Laboratory data

In the laboratory, Gd2O2Bi (polycrystal) shows a Curie-Weiss temperature of -25 K.
In the laboratory, UAs shows a Curie-Weiss temperature of 32 K.
In the laboratory, MnCr2S4 (Fd-3m, spinel) shows a Curie-Weiss temperature of 10 K.
According to lab measurements, Pr (fit above 77 K) has a Curie-Weiss temperature of -21 K.
According to lab measurements, CrI3 (hexagonal) has a Curie-Weiss temperature of 70 K.
In the laboratory, MnGeO3 (Pbca, orthopyroxene (enstatite type), Curie-Weiss fit above 150 K) shows a Curie-Weiss temperature of -46 K.
According to lab measurements, MgCr2O4 (spinel) has a Curie-Weiss temperature of -370 K.
In the laboratory, Eu2(SO4)3 (fit 293-673 K with added temperature-independent paramagnetism) shows a Curie-Weiss temperature of -101.9 K.
According to lab measurements, KCoF3 (Pm-3m) has a Curie-Weiss temperature of -125 K.
According to lab measurements, CsMg0.99Co0.01Cl3 (fit below 25 K, in the basal plane) has a Curie-Weiss temperature of 0 K.
According to lab measurements, Pr4Pt9Al13 (polycrystal, fit above 100 K, at 0.1 T) has a Curie-Weiss temperature of -91.4 K.
According to lab measurements, Ba2MnSe3 (from data above 300 K) has a Curie-Weiss temperature of -150 K.
According to lab measurements, Mn3Ge2 has a Curie-Weiss temperature of 300 K.
According to lab measurements, CaLa0.7Pr0.3BaCu3O7 (polycrystal, tetragonal, Curie-Weiss fit with temperature-independent term) has a Curie-Weiss temperature of -14.4 K.
According to lab measurements, MnS (ceramic, α, sintered, extrapolated from 675-1244 K, 1/chi not strictly linear) has a Curie-Weiss temperature of -397 K.
According to lab measurements, Gd0.5Er0.5Cr0.5Mn0.5O3 (high-temperature paramagnetic region, 100 Oe) has a Curie-Weiss temperature of -21.48 K.